Measured properties

Task: give the experimental result for Cd3As2 (P42/nmc, tetragonal).
Answer: melting point 721 °C

Q: What melting point has been measured for La5Cu13Se14 (incongruent, peritectic)?
A: 1000 °C.

Q: What melting point has been measured for Al4SiO8 (mullite, white fused mullite, 77.7% Al2O3)?
A: 1850 °C.

Task: give the experimental result for B.
Answer: melting point 2070 °C

Q: What melting point has been measured for NaCl(H2O)2 (incongruent)?
A: 0.1 °C.

Q: What melting point has been measured for Ta2N (hexagonal)?
A: 3000 °C.

Task: give the experimental result for Li2ZrF6 (incongruent).
Answer: melting point 570 °C

Task: give the experimental result for FSO2OF.
Answer: melting point -158 °C

Task: give the experimental result for Fe (approximate).
Answer: melting point 1530 °C

Q: What melting point has been measured for FeO (wüstite)?
A: 1370 °C.

Task: give the experimental result for AlBr3 (molecular lattice of Al2Br6).
Answer: melting point 98 °C

Q: What melting point has been measured for ThCl4?
A: 769 °C.

Q: What melting point has been measured for Ho2SnSe5 (congruent)?
A: 1140 °C.

Q: What melting point has been measured for K2CrO4 (orthorhombic)?
A: 975 °C.

Q: What melting point has been measured for BaSnO3 (cubic)?
A: 1860 °C.

Q: What melting point has been measured for LaCl3?
A: 862 °C.